Laboratory data

PrBa2Cu2NbO8 (powder, for Pr, along c) by measurement -> ordered moment 1.2 μB
CsCuCl3 (for Cu, 4.2 K) by measurement -> ordered moment 0.58 μB
Nd2Fe12Si2BH1.9 (P42/mnm, 4e site, for Fe, 2 K) by measurement -> ordered moment 2.3 μB
CuO (for Cu) by measurement -> ordered moment 0.65 μB
DyRu2Si2 (for Dy) by measurement -> ordered moment 9.33 μB
NdRh2Si2 (for Nd) by measurement -> ordered moment 3.25 μB
MnCr1.8V0.2S4 (Fd-3m, spinel, A-site average, slight inversion, for Mn, 4.2 K) by measurement -> ordered moment 4.25 μB
CrCl3 (vacancy-ordered CdCl2 type, for Cr) by measurement -> ordered moment 3 μB